Cu9Al4 has no band gap: it is a metal. The accepted value for the band gap of Y3Sc2Al3O12 is 6.0 eV.